According to lab measurements, Si (for Sb, 1473 K) has a solid solubility of 5.8e+19 per cm³.

In the laboratory, InAs (co-doped, Zn/S = 3:1, for Zn+S, 1073 K) shows a solid solubility of 2.3e+20 per cm³.

In the laboratory, SiC (P63mc, (0001) face, 6H, carbon face, for N, 2273 K) shows a solid solubility of 4.8e+20 per cm³.

In the laboratory, SiC (grown in excess N2 at 35 atm gauge, for N, 2723 K) shows a solid solubility of 2.6e+20 per cm³.

In the laboratory, Si (maximum, for Ti) shows a solid solubility of 1e+15 per cm³.

According to lab measurements, Si (at the melting point of Si, for C) has a solid solubility of 3e+17 per cm³.

In the laboratory, SiC (maximum, high temperature (about 2400 C), for Al) shows a solid solubility of 2e+21 per cm³.

In the laboratory, Si (total concentration, approximately constant over range, for As, 1273 to 1473 K) shows a solid solubility of 1.5e+21 per cm³.

In the laboratory, Si (maximum equilibrium, for Sb) shows a solid solubility of 7e+19 per cm³.

In the laboratory, Si (equilibrium, for Ga, 1373 K) shows a solid solubility of 3.5e+19 per cm³.

In the laboratory, Si (maximum, for As) shows a solid solubility of 1.9e+21 per cm³.

In the laboratory, Si (for Co, 1573 K) shows a solid solubility of 2e+16 per cm³.

In the laboratory, Si (intrinsic at diffusion temperature, for Ni, 773 K) shows a solid solubility of 1.4e+13 per cm³.

In the laboratory, CdTe (maximum, at minimum Cd vapour pressure, for Ge, 953 K) shows a solid solubility of 4e+19 per cm³.

According to lab measurements, InAs (maximum, for Cd, 1073 K) has a solid solubility of 3.5e+19 per cm³.

In the laboratory, CdTe (maximum, at Cd pressure of congruent sublimation, for Sn, 1070 K) shows a solid solubility of 2.2e+19 per cm³.